Laboratory data

By experiment, one obtains for RbI (Fm-3m, NaCl type, approximate, temperature dependent) a Debye temperature of 110 K. By experiment, one obtains for Sm0.91Y0.09S (black phase, calculated from measured sound velocities, elastic) a Debye temperature of 282 K. Measurements on Pd (resistivity) yield a Debye temperature of 295 K. By experiment, one obtains for Tl2Ba2CaCu2O8 (polycrystal, Tl-2212, low-temperature limit, calorimetric) a Debye temperature of 254 K. By experiment, one obtains for As2O5 (effective value at T near half the Debye temperature, calorimetric) a Debye temperature of 240 K. By experiment, one obtains for Sr8Zn8Ge38 (calorimetric) a Debye temperature of 290 K. Measurements on ZnS yield a Debye temperature of 339 K. By experiment, one obtains for Pt (from Debye-type fit to thermal expansion) a Debye temperature of 236 K. Measurements on ZnSnAs2 (extrapolated to 0 K) yield a Debye temperature of 271.1 K. Measurements on VN (calorimetric) yield a Debye temperature of 420 K. By experiment, one obtains for Pu0.981Ga0.019 (δ (fcc), correlated Debye, Pu-Pu pairs, in mixed α'-δ sample) a Debye temperature of 120.4 K. Measurements on MoC0.69 (Fm-3m, α-MoC1-x, B1 (NaCl), calorimetric) yield a Debye temperature of 610 K. By experiment, one obtains for C (graphite, low-temperature limit, from T^3 law, calorimetric) a Debye temperature of 420 K. Measurements on V3Ga0.9Sn0.1 (Pm-3n, beta-W, Sn site, from high-temperature recoil-free fraction slope) yield a Debye temperature of 269 K. By experiment, one obtains for Dy (hexagonal, low-temperature value) a Debye temperature of 186 K. Measurements on Fe (calorimetric) yield a Debye temperature of 417 K. By experiment, one obtains for Bi2Te3 (measured at about half the Debye temperature) a Debye temperature of 155 K. By experiment, one obtains for MgO (Fm-3m, rock salt, from elastic constants, Hill average, elastic, 293 K) a Debye temperature of 940.7 K. Measurements on Cu (approximate, Bloch-Grüneisen characteristic temperature, resistivity) yield a Debye temperature of 330 K. Measurements on KCl (effective value at T near half the Debye temperature, calorimetric) yield a Debye temperature of 230 K. By experiment, one obtains for Yb a Debye temperature of 118 K. Measurements on Ta (for T near half the Debye temperature, calorimetric) yield a Debye temperature of 230 K. Measurements on BaSnO3 (ceramic, cubic, about 95% dense, elastic) yield a Debye temperature of 522 K. Measurements on CuI (F-43m, zincblende) yield a Debye temperature of 181 K. By experiment, one obtains for InSb (273 K) a Debye temperature of 161 K. By experiment, one obtains for Sm (α, value at 0 K, elastic) a Debye temperature of 169 K. Measurements on TeO2 (tetragonal, from elastic constants extrapolated to 0 K, elastic) yield a Debye temperature of 232 K. Measurements on Ca3Ga2Ge3O12 (Ia-3d, garnet, from measured elastic constants, elastic) yield a Debye temperature of 565 K. Measurements on PbTe (rock salt, 300 K) yield a Debye temperature of 130 K. By experiment, one obtains for Sn (α, calorimetric, 298 K) a Debye temperature of 254 K. Measurements on Pd (bulk value, not surface) yield a Debye temperature of 273 K. By experiment, one obtains for AgBr a Debye temperature of 168 K.